Reported measurements

Measurements on Sb yield a melting point of 903.5 K.
Measurements on Ho (bcc) yield a melting point of 1734 K.
Measurements on Cu2CdSnSe4 yield a melting point of 1063 K.
By experiment, one obtains for CuI (Fm-3m, α, face-centered cubic) a melting point of 878 K.
Measurements on P4Se3 yield a melting point of 518.15 K.
By experiment, one obtains for AgInS2 (I-42d, chalcopyrite) a melting point of 1150 K.
Measurements on Zn (99.9+% pure) yield a melting point of 693 K.
By experiment, one obtains for CoCl2 (trigonal) a melting point of 1013 K.
Measurements on W (bcc) yield a melting point of 3660 K.
By experiment, one obtains for MgCr2O4 a melting point of 2673 K.
Measurements on Mg2SiO4 (forsterite) yield a melting point of 2160 K.
By experiment, one obtains for Ag4RbI5 (incongruent, peritectic decomposition) a melting point of 503 K.